Values from experiment

[measured] SiC (moissanite): refractive index = 2.7
[measured] BaTiO3 (at 633 nm, cubic, paraelectric, above Tc of 120 C): refractive index = 2.4
[measured] Zr(NO3)4(H2O)5 (at 589 nm): refractive index = 1.6
[measured] (NH4)3FeF6 (at 589 nm): refractive index = 1.4
[measured] Mn3B7O13Cl (at 589 nm, chambersite, least principal value): refractive index = 1.7
[measured] CaSO4: refractive index = 1.6
[measured] CaO (at 589 nm, lime): refractive index = 1.8
[measured] SnO2 (P42/mnm, at 589 nm, cassiterite, in the basal plane): refractive index = 2